Values from experiment

Measurements on GdIrGe2 (YIrGe2 type) yield a unit cell of a = 4.287 Å, b = 16 Å, c = 8.845 Å.

Measurements on HgBa2Ca2Cu3O8 (P4/mmm, oxygen content 8+δ) yield a unit cell of a = 3.85 Å, c = 15.784 Å.